Measured properties

| composition | melting point [°C], experimental |
|---|---|
| LiNbO3 (approximate, about 6% Li-deficient crystal) | 1260 |
| Li2Al2Si2O8 | 1400 |
| YF3 | 1150 |
| BN (hexagonal, approximate, under nitrogen pressure) | 3000 |
| NaSn3Pb15SbTe20 (polycrystal, cubic) | 877 |
| GaBr3 (orthorhombic) | 123 |
| GdI3 | 940 |
| Pb5Sb4S11 (incongruent) | 634 |